Reported measurements

compound, source, superconducting temperature [K]
Be (amorphous), measured, 9.9
La1.85Ba0.15CuO4 (oxygen stoichiometry approximate), measured, 36
"Yb(Ba0.8Sr0.2)2Cu4O8 (Cmmm, 124, maximum Tc)", measured, 83
Mo2N (fcc), measured, 5
"Bi0.26Tl0.74 (Pm-3m, L1_2, probably ordered)", measured, 4.15
Rb2CsC60, measured, 31.8
"RuSr2GdCu2O8 (ceramic, Ru-1212, onset; oxygen deficient, 8-delta)", measured, 55
Bi2Sr2CaCu2O8, measured, 96